According to lab measurements, RbSnS2 (trigonal) has a unit cell of a = 3.76 Å, c = 24.43 Å.
According to lab measurements, VIr (tetragonally distorted CsCl type) has a unit cell of a = 2.74 Å, c = 3.68 Å.
In the laboratory, OsSbSe (arsenopyrite type, 298 K) shows a unit cell of b = 6.333 Å.
According to lab measurements, Ca5(PO4)3Cl (P63/m, powder, apatite) has a unit cell of a = 9.62 Å, c = 6.76 Å.
According to lab measurements, SmS (divalent Sm, uncollapsed state) has a unit cell of a = 5.97 Å.
In the laboratory, Ba2Al2Si10O4N14 (orthorhombic) shows a unit cell of a = 8.23 Å, b = 9.655 Å, c = 4.909 Å.
In the laboratory, Tm2Co7B3 (P6/mmm, 298 K) shows a unit cell of c = 12.862 Å.
According to lab measurements, Hg3TeBr4 (orthorhombic) has a unit cell of a = 12.36 Å, b = 12.523 Å, c = 12.868 Å.